Measured properties

Experiment gives C (Fd-3m, diamond, approximate, sublimation enthalpy to C atoms) a cohesive energy of 710 kJ/mol. Experiment gives Tb (sublimation enthalpy at 25 C, 298 K) a cohesive energy of 388.7 kJ/mol. Experiments find that Te (enthalpy of atomization) has a cohesive energy of 197 kJ/mol. Experiment gives Sc (enthalpy of atomization) a cohesive energy of 390 kJ/mol. Experiment gives Pr (heat of sublimation) a cohesive energy of 356 kJ/mol. Experiments find that Al (enthalpy of atomization at 298 K, 298 K) has a cohesive energy of 326.4 kJ/mol. Experiments find that Nb (sublimation enthalpy to atoms) has a cohesive energy of 733 kJ/mol. Experiments find that Fe (enthalpy of atomisation at 298 K, 298 K) has a cohesive energy of 416.3 kJ/mol. Experiments find that Bi (standard enthalpy of atomization) has a cohesive energy of 209.6 kJ/mol. Experiment gives B (enthalpy of sublimation, 298 K) a cohesive energy of 577.8 kJ/mol. Experiment gives Sm (enthalpy of atomization from standard state, 298 K) a cohesive energy of 207 kJ/mol. Experiment gives Hf (enthalpy of atomisation at 298.15 K, 298.15 K) a cohesive energy of 619.2 kJ/mol. Experiment gives Rb (sublimation enthalpy at 298 K, 298 K) a cohesive energy of 82 kJ/mol. Experiment gives Co (standard enthalpy of atomisation, 298 K) a cohesive energy of 428 kJ/mol. Experiment gives Zr a cohesive energy of 603 kJ/mol. Experiments find that Ar (solid, sublimation enthalpy to atoms) has a cohesive energy of 7.7 kJ/mol. Experiments find that Nd (heat of sublimation at 25 C, 298 K) has a cohesive energy of 327.6 kJ/mol. Experiments find that C (graphite, enthalpy of sublimation to atoms) has a cohesive energy of 718 kJ/mol. Experiments find that Lu (atomisation enthalpy) has a cohesive energy of 427.6 kJ/mol. Experiment gives Co (sublimation enthalpy at 25 C, 298 K) a cohesive energy of 425 kJ/mol. Experiment gives Fe (standard atomisation enthalpy) a cohesive energy of 418 kJ/mol. Experiment gives Ni (atomisation enthalpy at 298 K, 298 K) a cohesive energy of 430 kJ/mol. Experiments find that Sm (atomization enthalpy at 298 K, not 0 K, 298 K) has a cohesive energy of 206.7 kJ/mol. Experiment gives Pt (standard enthalpy of atomization, 298 K) a cohesive energy of 565 kJ/mol.